Experiments find that BaTiO3 (Pm-3m, cubic perovskite, paraelectric phase, 423 K) has a volume thermal expansion coefficient of 50 10⁻⁶/K.

Experiment gives TiO2 (P42/mnm, rutile, 1173 K) a volume thermal expansion coefficient of 28 10⁻⁶/K.

Experiment gives NaH3(SeO3)2 (P21/c, monoclinic, 213 K) a volume thermal expansion coefficient of 96 10⁻⁶/K.

Experiment gives Al (solid at melting point) a volume thermal expansion coefficient of 99 10⁻⁶/K.

Experiment gives NaCl (300 K) a volume thermal expansion coefficient of 118 10⁻⁶/K.

Experiments find that Be (298 K) has a volume thermal expansion coefficient of 34 10⁻⁶/K.

Experiment gives K (Im-3m, bcc, 273 to 368 K) a volume thermal expansion coefficient of 249 10⁻⁶/K.

Experiments find that LiI(H2O)3 (P63/mmc, hexagonal (H4_18), 194 to 273 K) has a volume thermal expansion coefficient of 167 10⁻⁶/K.

Experiment gives RbCl (mean over range, 194 to 273 K) a volume thermal expansion coefficient of 99 10⁻⁶/K.

Experiment gives CsBSi5O12 (Ama2, powder, CAS zeolite type, orthorhombic, 973 K) a volume thermal expansion coefficient of 54 10⁻⁶/K.

Experiment gives Mg1.8Fe0.2SiO4 (olivine, 600 K) a volume thermal expansion coefficient of 34 10⁻⁶/K.

Experiments find that Al2O3 (R-3c, polycrystal, corundum, 298 K) has a volume thermal expansion coefficient of 16 10⁻⁶/K.

Experiments find that CoF2 (P42/mnm, rutile, 803 K) has a volume thermal expansion coefficient of 44 10⁻⁶/K.

Experiments find that Ge2Sb2Te5 (cubic) has a volume thermal expansion coefficient of 62 10⁻⁶/K.

Experiment gives SrB2Si2O8 (Pnma, polycrystal, pekovite, synthetic) a volume thermal expansion coefficient of 20 10⁻⁶/K.

Experiments find that La (P63/mmc, α, double close-packed hexagonal, 297 K) has a volume thermal expansion coefficient of 36 10⁻⁶/K.

Experiment gives AlCl3 (mean over range, 90 to 195 K) a volume thermal expansion coefficient of 60 10⁻⁶/K.

Experiments find that KClO4 (78 to 195 K) has a volume thermal expansion coefficient of 110 10⁻⁶/K.

Experiments find that Mg (hexagonal, 298 K) has a volume thermal expansion coefficient of 75 10⁻⁶/K.

Experiments find that Mg2SiO4 (Pnma, olivine) has a volume thermal expansion coefficient of 38 10⁻⁶/K.

Experiments find that KI (275 K) has a volume thermal expansion coefficient of 123 10⁻⁶/K.

Experiment gives KCl (fcc, 300 K) a volume thermal expansion coefficient of 105 10⁻⁶/K.

Experiment gives CaSiO3 (pseudo-wollastonite, 673 K) a volume thermal expansion coefficient of 32 10⁻⁶/K.

Experiments find that SbBr3 (mean over range, 194 to 290 K) has a volume thermal expansion coefficient of 260 10⁻⁶/K.